Values from experiment

Mg0.85Fe0.15SiO3 (perovskite) was studied experimentally, and its bulk modulus equals 257 GPa.
As measured, CaO (Pm-3m, B2, high-pressure phase, extrapolated to zero pressure, 298 K) is found to have a bulk modulus of 130 GPa.
NaCl (isothermal, converted from adiabatic, 294 K) was studied experimentally, and its bulk modulus equals 24.02 GPa.
NaAl(SO4)2(H2O)12 (alum, from single-crystal elastic constants, 298 K) was studied experimentally, and its bulk modulus equals 26.4 GPa.
MgO (powder) was studied experimentally, and its bulk modulus equals 168 GPa.
FeS (FeS IV (hexagonal NiAs-type superstructure), high-pressure possibly low-spin form, extrapolated to zero pressure, K' fixed at 4, 600 K) was studied experimentally, and its bulk modulus equals 62.5 GPa.
As measured, Ca3Al2(SiO4)3 (Ia-3d, grossular garnet, isothermal, from adiabatic modulus, 1300 K) is found to have a bulk modulus of 146.2 GPa.
MgSiO3 (orthorhombic perovskite) was studied experimentally, and its bulk modulus equals 245 GPa.
As measured, YbAl2 (approximate, from reported compressibility) is found to have a bulk modulus of 47.5 GPa.
As measured, SiC (ceramic, extrapolated to zero porosity) is found to have a bulk modulus of 203 GPa.
Os (P63/mmc, hcp, approximate value) was studied experimentally, and its bulk modulus equals 400 GPa.
As measured, Rh is found to have a bulk modulus of 271.96 GPa.